compound & method & heat capacity [J/(mol K)] \\
\hline
Al2O3 (300 K) & experiment & 79.45 \\
S (Fddd, α (orthorhombic S8), 298 K) & experiment & 22.64 \\
Mg(NO3)2(H2O)6 (solid) & experiment & 471.7 \\
Fe (approximate, commercially pure iron, 293 K) & experiment & 25.7 \\
Pt (293 K) & experiment & 26.9 \\
RbClO3 (R3m, 298 K) & experiment & 103.2 \\
KOH (298 K) & experiment & 65.61 \\
KMg3(AlSi3O10)(OH)2 (phlogopite, 298.15 K) & experiment & 355.1 \\
CaMg(SiO3)2 (diopside, 298 K) & experiment & 166.5 \\
Fe (polycrystal, mean, 99.9+% ingot iron, 273 to 373 K) & experiment & 25.2 \\
P (form melting at 317 K, 293.15 K) & experiment & 23.03 \\
Y2(SO4)3(H2O)8 (C2/c, monoclinic, 298 K) & experiment & 577 \\
C (P63/mmc, graphite, 298 K) & experiment & 8.644 \\
Ni (mean over range, 273 to 373 K) & experiment & 28.17 \\
Mg2SiO4 (forsterite, 300 K) & experiment & 119.1 \\
Rh2O3 (298 K) & experiment & 103.83 \\
WCl4 (C2/m, 298 K) & experiment & 129.5 \\
Ta (300 K) & experiment & 25.03 \\
Si3N4 (ceramic, commercial dense grade) & experiment & 95.2 \\
CeO2 (301.69 K) & experiment & 61.92 \\
Pb (293 K) & experiment & 27.28 \\
Al2O3(H2O) (Pnma, diaspore, 298 K) & experiment & 106.19 \\
C (298 K) & experiment & 8.3 \\
BN (P63/mmc, hexagonal) & experiment & 19.9 \\
S (monoclinic β, 298 K) & experiment & 23.6 \\
SiO2 (quartz, 285 to 373 K) & experiment & 47.4 \\
PbO2 (plattnerite, 298 K) & experiment & 61.17 \\
Mn5Si3 (298.15 K) & experiment & 195.49 \\
NH4I (from polynomial fit to data, 298.15 K) & experiment & 81.694 \\
Fe2O3 (hematite, 298 K) & experiment & 103.9 \\
Cr (mean over 0 to 100 C, 273 to 373 K) & experiment & 23.5 \\
Li (bcc, 298 K) & experiment & 24.7 \\